Experimental results

In the laboratory, K2Ca(SO4)2(H2O) (syngenite, mean of 8 K-O, for K-O) shows a bond length of 2.88 Å.

According to lab measurements, Sn2P2S6 (mean over 8-coordinate Sn(II), for Sn-S) has a bond length of 3.09 Å.

In the laboratory, Rb4Mo18Se20 (R-3, within Mo(1) triangle, for Mo-Mo) shows a bond length of 2.643 Å.

According to lab measurements, Tl5Ti8Nb18Cl53O12 (mean within Nb6 cluster, for Nb-Nb) has a bond length of 2.927 Å.

In the laboratory, LuPO4 (I41/amd, zircon, shorter of two R-O distances, for Lu-O) shows a bond length of 2.264 Å.

According to lab measurements, ZnS (F-43m, sphalerite (B3), for Zn-S) has a bond length of 2.342 Å.

In the laboratory, La (P63/mmc, hcp, for La-La) shows a bond length of 3.71 Å.

According to lab measurements, Gd2Cl3N (α, shared edges in chain, for Gd-Gd) has a bond length of 3.35 Å.